The gap is 2.2 eV for HgO, 2.7 eV for K2Hg3Ge2S8, 2.72 eV for SrHgSnS4, 0 eV for HgMg3, 0.84 eV for HgCr2Se4 and 1.8 eV for Hg2Nb2O7.